Reported measurements

composition	unit cell (experimental)
Cr3Si (Pm-3n, A15)	a = 4.56 Å
Cr7C3 (orthorhombic)	a = 7.014 Å, b = 12.153 Å, c = 4.532 Å
Al3Zr (tetragonal)	a = 4.014 Å, c = 17.32 Å
PrGaO3 (GdFeO3 type)	a = 5.465 Å, b = 5.495 Å, c = 7.729 Å
Dy(Ti0.5W0.5)O4 (I41/a, scheelite)	a = 5.142 Å, c = 11.077 Å
PtMnSb (F-43m, C1b, slowly cooled from 850 C, ordered)	a = 6.201 Å
HfBr4 (cubic)	a = 10.95 Å
Sb (R-3m, A7, hexagonal axes)	a = 4.3 Å, c = 11.24 Å
N2 (Pa-3, α, 15 K)	a = 5.66 Å
O (γ, cubic)	a = 6.83 Å
Pb3O4 (tetragonal)	a = 8.806 Å, c = 6.564 Å
Cs3Bi(NO2)6 (J2_1 or related cubic structure)	a = 11.21 Å
AgPbSb3S6 (andorite, subcell; true c may be 4 or 6 times larger)	c = 4.27 Å
(SnSe)1.15(V1.38Se2)5 (film)	c = 36.18 Å
AlVO4(H2O)3 (steigerite)	a = 12.92 Å, c = 10.98 Å
CaRuO3 (GdFeO3 type, Pnma setting)	a = 5.544 Å, b = 7.649 Å, c = 5.354 Å
Al4Ni (decagonal quasicrystal, period along tenfold axis, rounded, along c)	c = 4 Å
PbCo3(P2O7)2	a = 7.495 Å, b = 9.522 Å, c = 7.753 Å
Hf2Rh (Fd-3m, Ti2Ni type)	a = 12.326 Å
LaFeO3 (orthorhombic perovskite, 298 K)	a = 5.553 Å, b = 5.563 Å, c = 7.867 Å
Mo2N (γ, face-centred cubic)	a = 4.165 Å
Al13Fe4 (λ, monoclinic)	a = 15.489 Å, b = 8.083 Å, c = 12.476 Å
FeS (high-temperature form, NiAs type)	a = 3.45 Å
SiC (F-43m, β (3C), hexagonal setting of cubic cell)	a = 3.073 Å, c = 7.57 Å
TiP (P63/mmc, AsTi type)	c = 11.7 Å
Zr0.7Mn2.3 (P63/mmc, C14)	a = 4.95 Å, c = 8.12 Å
HoCuSi (P63/mmc, Ni2In (ZrBeSi) type)	a = 4.133 Å
Ag3Pb2Sb3S8 (diaphorite, orthorhombic)	b = 32.23 Å
Fe2SiO4 (fayalite)	a = 4.8 Å
PbSO4 (anglesite, orthorhombic)	b = 8.472 Å
HfS3 (ZrSe3 type)	b = 3.594 Å
Al2SiO5 (kyanite)	a = 7.104 Å, c = 5.57 Å